Researchers measured BN (ceramic, at 1e+06 nm, at 300 GHz, partly sample-dependent) and found that its reflectance is 13 %.
Researchers measured Ni (at 200 nm, polished metal) and found that its reflectance is 45 %.
When InAs (at 619.9 nm, derived from measured dielectric function) is measured, the reflectance is 37 %.
Researchers measured Pd14Ag2Te9 (I4/m, at 650 nm, lukkulaisvaaraite, R2, higher of two polarisations) and found that its reflectance is 65.2 %.
When FeAsS (arsenopyrite, white light (3050 K source), relative to pyrite 54.5%, mean over orientations, 298 K) is measured, the reflectance is 53.7 %.
When MoS2 (at 370 nm, molybdenite, in air, unpolarised, mean over grains of varied orientation in polished ore) is measured, the reflectance is 26.8 %.
When Mn2O3 (bixbyite, white light (3050 K source), relative to pyrite 54.5%, 298 K) is measured, the reflectance is 23 %.
When Cu2O (cuprite, red light) is measured, the reflectance is 21.5 %.
Researchers measured Cu7Hg6 (at 700 nm, kolymite) and found that its reflectance is 77.8 %.
When NiS2 (Pa-3, at 700 nm, vaesite) is measured, the reflectance is 33.6 %.
Researchers measured Cu3AsS4 (I-42m, at 625 nm, luzonite, mean over grains, unpolarised, natural mineral) and found that its reflectance is 28.6 %.
Researchers measured FeNi2S4 (Fd-3m, at 640 nm, violarite) and found that its reflectance is 45.4 %.
When Ag3Pb6Sb11S24 (P21/c, at 640 nm, ramdohrite, R2, higher of two polarised values) is measured, the reflectance is 38.7 %.
Researchers measured Cu3Se2 (P-421m, at 400 nm, umangite, R2 of bireflectance pair) and found that its reflectance is 24.4 %.
Researchers measured SiC (at 12200 nm, reststrahlen peak maximum, 298 K) and found that its reflectance is 97 %.
Researchers measured CuS (P63/mmc, at 625 nm, covellite, unpolarised, mean over many grain orientations, natural mineral) and found that its reflectance is 9.4 %.
Researchers measured Pb2Bi2S5 (at 600 nm, cosalite, mean over grains, unpolarised, natural mineral) and found that its reflectance is 41.7 %.
When Fe (at 1000 nm, polished, near-normal incidence) is measured, the reflectance is 65 %.
Researchers measured Ni (at 476.8 nm) and found that its reflectance is 55.7 %.
When Cu (film, at 600 nm, freshly evaporated opaque film) is measured, the reflectance is 93.3 %.
Researchers measured Fe (at 589.3 nm) and found that its reflectance is 59 %.
When InP (at 619.9 nm, derived from measured dielectric function) is measured, the reflectance is 31.7 %.
When Rh (film, at 5000 nm, evaporated) is measured, the reflectance is 94.5 %.
When Ni (at 193 nm) is measured, the reflectance is 34 %.
When AgAsS2 (R-3, at 640 nm, trechmannite, R2, lower of two polarised reflectances) is measured, the reflectance is 20.6 %.
Researchers measured Cu (film, at 10250 nm) and found that its reflectance is 98.8 %.
Researchers measured Fe2TiO4 (at 546 nm, ulvöspinel, 298 K) and found that its reflectance is 15.5 %.
Researchers measured Ta (at 600 nm, electron-beam melted, polished, rms roughness 0.19 um, 298 K) and found that its reflectance is 40 %.
Researchers measured Ag (at 700 nm) and found that its reflectance is 95.3 %.
When NiO (at 589 nm, bunsenite) is measured, the reflectance is 16.8 %.
Researchers measured Fe3S4 (smythite, visible light) and found that its reflectance is 34.5 %.
When KCl (at 500 nm, mainly polished surfaces, 298 K) is measured, the reflectance is 4 %.